Experimental results

## Ga2O3 ((100) face)
Lab-measured results
microindentation hardness: 6.37 GPa

## Fe35Ni25Co15Cr20Al5 (polycrystal, fcc, as cast)
Lab-measured results
microindentation hardness: 2 GPa

## TiC (Fm-3m, NaCl type)
Lab-measured results
microindentation hardness: 32 GPa

## FeB (1 N load, 298 K)
Lab-measured results
microindentation hardness: 18.6 GPa

## CuBr (10 g load)
Lab-measured results
microindentation hardness: 0.212 GPa

## TaSi2 (hexagonal)
Lab-measured results
microindentation hardness: 12 GPa

## Mg2Si (Fm-3m, 298 K)
Lab-measured results
microindentation hardness: 5.36 GPa

## Sn (film, electroplated coating material)
Lab-measured results
microindentation hardness: 0.199 GPa

## NbB2
Lab-measured results
microindentation hardness: 25.48 GPa

## AgInSe2
Lab-measured results
microindentation hardness: 2.3 GPa

## BN (F-43m, polycrystal, sphalerite, made by direct transition from pyrolytic BN, sample with stronger C luminescence band)
Lab-measured results
microindentation hardness: 63.5 GPa

## Al2O3 (α)
Lab-measured results
microindentation hardness: 25.5 GPa